Reported measurements

Ag3AsS3 (R3c, proustite, indirect, E perpendicular to c, in the basal plane, 300 K) | experimental | band gap 2.0 eV
C (amorphous, film, ta-C, hydrogen-free, 80-88% sp3) | experimental | band gap 2.5 eV